Reported measurements

[measured] KI (293 K): linear thermal expansion coefficient = 40 10⁻⁶/K
[measured] WC (293 to 1273 K): linear thermal expansion coefficient = 4.9 10⁻⁶/K
[measured] BeAl2O4 (alexandrite, Cr3+-doped laser crystal, along c): linear thermal expansion coefficient = 7 10⁻⁶/K
[measured] TaB2 (along a, 1100 to 1800 K): linear thermal expansion coefficient = 8.5 10⁻⁶/K
[measured] NaAlSi2O6 (jadeite, along c, 297 to 1073 K): linear thermal expansion coefficient = 6.3 10⁻⁶/K
[measured] ThO2 (273 to 400 K): linear thermal expansion coefficient = 8.1 10⁻⁶/K
[measured] AlN (along c, 293 K): linear thermal expansion coefficient = 3 10⁻⁶/K
[measured] B4C: linear thermal expansion coefficient = 6 10⁻⁶/K
[measured] Mg (in the basal plane, 288 to 308 K): linear thermal expansion coefficient = 24 10⁻⁶/K
[measured] Nb (wire): linear thermal expansion coefficient = 8.1 10⁻⁶/K
[measured] TiO2 (P42/mnm, rutile): linear thermal expansion coefficient = 9.4 10⁻⁶/K
[measured] Nd (double hexagonal close packed, 298 to 1073 K): linear thermal expansion coefficient = 9 10⁻⁶/K
[measured] LiAlSi4O10 (polycrystal, petalite, 293 to 1273 K): linear thermal expansion coefficient = 0.3 10⁻⁶/K
[measured] CuCl (300 K): linear thermal expansion coefficient = 12 10⁻⁶/K
[measured] LiNbO3 (polycrystal, 293 K): linear thermal expansion coefficient = 11 10⁻⁶/K
[measured] C (P63/mmc, graphite, in the basal plane, 298 K): linear thermal expansion coefficient = -0.5 10⁻⁶/K
[measured] LiH (Fm-3m, NaCl type, true coefficient, 293 K): linear thermal expansion coefficient = 35 10⁻⁶/K
[measured] Mg2Al4Si5O18 (cordierite, 298 to 1273 K): linear thermal expansion coefficient = 1.1 10⁻⁶/K
[measured] Sn (along c, 4 K): linear thermal expansion coefficient = 0.075 10⁻⁶/K
[measured] Al2O3 (ceramic, α, alumina substrate ceramic): linear thermal expansion coefficient = 7.2 10⁻⁶/K
[measured] BeO (ceramic, density 2.92 g/cm3, 298 to 1273 K): linear thermal expansion coefficient = 9 10⁻⁶/K
[measured] Mo (>99% pure): linear thermal expansion coefficient = 4.9 10⁻⁶/K
[measured] Dy (α, along a, 298 K): linear thermal expansion coefficient = 7.1 10⁻⁶/K
[measured] W (800 K): linear thermal expansion coefficient = 4.8 10⁻⁶/K